Reported measurements

MoS2 (at 589 nm, molybdenite, in the basal plane) by measurement -> reflectance 38.8 %
Ag (at 950 nm) by measurement -> reflectance 99 %